Measured properties

In the laboratory, Xe (solid, for Xe) shows an activation energy of diffusion of 0.3209 eV.
According to lab measurements, CoO (polycrystal, for Co, 1070 to 1620 K) has an activation energy of diffusion of 1.55 eV.
In the laboratory, ZrC0.97 (for Zr, 2573 to 3073 K) shows an activation energy of diffusion of 7.5 eV.
According to lab measurements, NaCl (single-exponential fit, for Cl) has an activation energy of diffusion of 2.16 eV.
In the laboratory, Ge (vacancy contribution to self-diffusion, derived from Cu in-diffusion, not tracer, for Ge) shows an activation energy of diffusion of 3.11 eV.
According to lab measurements, Cu (bulk self-diffusion, for Cu) has an activation energy of diffusion of 2.16 eV.
According to lab measurements, Al2O3 (constant oxygen pressure, for Al) has an activation energy of diffusion of 4.95 eV.
In the laboratory, LiF (higher-temperature range, for Li, 833 to 1043 K) shows an activation energy of diffusion of 1.81 eV.
According to lab measurements, Si (for Na) has an activation energy of diffusion of 0.72 eV.
In the laboratory, CdSe (Cd-saturated, for Cd, 818 to 1212 K) shows an activation energy of diffusion of 1.68 eV.
In the laboratory, Si (for Sb) shows an activation energy of diffusion of 4 eV.
In the laboratory, Si (for Al) shows an activation energy of diffusion of 3.26 eV.